Laboratory data

Experiments find that Rh0.103Cr0.897 (bcc, quenched from 1300 C) has a unit cell of a = 2.909 Å.
Experiment gives La0.7Sr0.2K0.1MnO3 (R-3c, ceramic, rhombohedral perovskite, 298 K) a unit cell of a = 5.495 Å, c = 13.36 Å.
Experiments find that CdAl2Te4 (I-4, defect chalcopyrite, structure uncertain, 298 K) has a unit cell of a = 6.011 Å, c = 12.21 Å.
Experiment gives Nd2O2SO4 (powder, orthorhombic) a unit cell of c = 13.33 Å.
Experiments find that CdLu4S7 (monoclinic) has a unit cell of a = 12.54 Å, b = 3.7 Å, c = 11.3 Å.
Experiment gives Be3Al2(SiO3)6 (P6/mcc, beryl) a unit cell of a = 9.212 Å, c = 9.187 Å.
Experiment gives UO2 (face-centred cubic) a unit cell of a = 5.47 Å.
Experiment gives CuAlGe4S10 (monoclinic, 150 K) a unit cell of a = 6.796 Å, b = 37.628 Å, c = 6.879 Å.
Experiment gives YbBa2Cu3O7 (nominal O7) a unit cell of a = 3.799 Å, b = 3.873 Å, c = 11.65 Å.
Experiment gives Au3Cd (α1, fc tetragonal) a unit cell of a = 4.116 Å, c = 4.137 Å.
Experiment gives Mn5Si3 (polycrystal) a unit cell of a = 6.91 Å, c = 4.81 Å.
Experiment gives AuCd (β, bcc, phase stable above 100 °C) a unit cell of a = 3.312 Å.
Experiment gives TlBr (cubic, 298 K) a unit cell of a = 3.986 Å.
Experiments find that Rh2As (β, Co2P type (C23)) has a unit cell of c = 7.32 Å.
Experiments find that ScNi6Ge6 (ScNi6Ge6 type) has a unit cell of a = 10.152 Å, c = 7.813 Å.
Experiment gives Li2SO4(H2O) (monoclinic) a unit cell of a = 5.43 Å, b = 4.83 Å, c = 8.14 Å.
Experiments find that CrGa2S4 (Fd-3m, spinel) has a unit cell of a = 9.95 Å.
Experiment gives Cd(OH)1.4Br0.6 (CdCl2 type) a unit cell of a = 3.58 Å, c = 17.55 Å.
Experiments find that Ca10(PO4)5.7(VO4)0.3(OH)2 (P63/m, apatite) has a unit cell of a = 9.427 Å, c = 6.894 Å.
Experiments find that C60 (fcc fullerite) has a unit cell of a = 14.198 Å.
Experiments find that Si3N4 (P31c, polycrystal, α) has a unit cell of a = 7.748 Å, c = 5.617 Å.
Experiments find that GdIr1.1Sn3.6 (cubic, approximate composition) has a unit cell of a = 13.811 Å.
Experiment gives Hg4SiSe6 (monoclinic) a unit cell of a = 12.811 Å, b = 7.403 Å, c = 12.747 Å.
Experiments find that Mg2Tl (approximately C22) has a unit cell of a = 8.11 Å, c = 7.34 Å.
Experiment gives Gd2CuO4 (tetragonal) a unit cell of a = 3.89 Å, c = 11.85 Å.
Experiments find that HgI (I4/mmm, HgCl type) has a unit cell of a = 4.93 Å, c = 11.63 Å.
Experiments find that Co2MnGa (Heusler) has a unit cell of a = 5.767 Å.
Experiment gives (NH4)7Bi3Cl16 (R-3c, argesite) a unit cell of a = 13.093 Å, c = 102.68 Å.
Experiments find that LiH (fcc) has a unit cell of a = 4.083 Å.
Experiments find that CrCl3(H2O)6 (trans-[CrCl2(H2O)4]Cl·2H2O isomer) has a unit cell of c = 11.648 Å.
Experiment gives SrIr2 (Fd-3m, MgCu2 type) a unit cell of a = 7.684 Å.
Experiment gives Ge0.9934Sn0.0066 a unit cell of a = 5.663 Å.